Laboratory data

According to lab measurements, Gd2Ti2O7 (upper of two zero-field transitions, partial order below) has a Néel temperature of 1.1 K.

According to lab measurements, MnF2 (tetragonal, rutile-related) has a Néel temperature of 67 K.

According to lab measurements, FeCl2 (crystalline) has a Néel temperature of 24 K.

According to lab measurements, Fe2Mo3O8 (P63mc) has a Néel temperature of 59.5 K.

According to lab measurements, YBa2Cu2.8Co0.2O6.32 (powder, approximate) has a Néel temperature of 376 K.

According to lab measurements, CrTe3 has a Néel temperature of 55 K.

In the laboratory, HoS shows a Néel temperature of 20 K.

According to lab measurements, NdBa2Cu3O6 (rare-earth sublattice ordering, for Nd) has a Néel temperature of 1.5 K.

In the laboratory, Ir0.22Mn0.78 (face-centred tetragonal) shows a Néel temperature of 690 K.

In the laboratory, Nd0.9Pr0.1CrO3 (Cr sublattice ordering, FC at 100 Oe) shows a Néel temperature of 226.7 K.

According to lab measurements, CrSBr has a Néel temperature of 132 K.

In the laboratory, BiMn3Cr4O12 (A-site-ordered perovskite, Cr sublattice, G-type) shows a Néel temperature of 125 K.

In the laboratory, O2 (monoclinic) shows a Néel temperature of 23.7 K.

According to lab measurements, SrGd2O4 has a Néel temperature of 2.8 K.

According to lab measurements, UPd2Al3 has a Néel temperature of 14.5 K.

In the laboratory, NpPd2Ge2 (I4/mmm, ThCr2Si2 type) shows a Néel temperature of 60 K.